Experimental results

Hg0.70Cd0.30Te by measurement -> unit cell a = 6.46 Å
ZrSiO4 (I41/amd, zircon, natural, 1.2 wt% HfO2) by measurement -> unit cell a = 6.6 Å, c = 5.98 Å
FeZr(PO4)2(H2O)4 (mahlmoodite) by measurement -> unit cell a = 9.12 Å, b = 5.42 Å, c = 19.17 Å
Sr2MnO3.5 (300 K) by measurement -> unit cell a = 6.85 Å, b = 10.81 Å, c = 10.81 Å
Zr0.988Hf0.012 (281.2 K) by measurement -> unit cell a = 3.23 Å, c = 5.14 Å
ZrSiO4 (I41/amd, zircon) by measurement -> unit cell a = 6.62 Å, c = 6.02 Å
Fe0.924O (from fit to thermal expansion data, at 0 C, 273 K) by measurement -> unit cell a = 4.29 Å
Gd (P63/mmc, α, hcp) by measurement -> unit cell a = 3.63 Å, c = 5.78 Å
Mg2SnS4 (orthorhombic) by measurement -> unit cell c = 6.16 Å
TaAl3 (I4/mmm, D0_22 type, larger face-centred cell) by measurement -> unit cell a = 5.43 Å
AuCa3 (Fe3C type) by measurement -> unit cell a = 7.79 Å, b = 10 Å, c = 6.78 Å
La2F(AuF4)5 (P41212) by measurement -> unit cell a = 8.37 Å, c = 26.05 Å